- ZnS (film, at 500 nm): refractive index (measured) 2.37
- AsS (α (realgar), greatest principal value): refractive index (measured) 2.61
- CaMgPO4F (C2/c, at 589 nm, isokite, greatest principal value): refractive index (measured) 1.614
- CaSi2Al2O8(H2O)4 (at 589 nm, gismondite, least principal value): refractive index (measured) 1.5308
- Y3Al5O12 (Ia-3d, at 633 nm, garnet): refractive index (measured) 1.83
- BaSO4 (at 589 nm, barite, greatest principal value): refractive index (measured) 1.649
- Ag (at 620 nm): refractive index (measured) 0.131
- CaHPO4 (at 589 nm, monetite, greatest principal value): refractive index (measured) 1.64
- Na2CO3(H2O)7 (Pbca, at 589 nm, greatest principal value): refractive index (measured) 1.437
- NaI (at 415 nm, Tl-activated scintillator): refractive index (measured) 1.85
- Mg6Al2(CO3)(OH)16(H2O)4 (at 589 nm, hydrotalcite-2H, in the basal plane): refractive index (measured) 1.524
- KSm(SO4)2(H2O) (P21/c, at 591 nm, middle principal value, 298 K): refractive index (measured) 1.578
- CdTe (typical value): refractive index (measured) 2.69
- Ba2NaNb5O15 (at 1060 nm, middle principal value): refractive index (measured) 2.261
- Ba5(PO4)3Cl (P63/m, at 589 nm, alforsite, natural mineral, about 20% of Ba replaced by Ca and Sr, along c): refractive index (measured) 1.694
- AlO(OH) (at 589 nm, diaspore, natural ore specimen, optical constants reported as atypical, greatest principal value): refractive index (measured) 1.739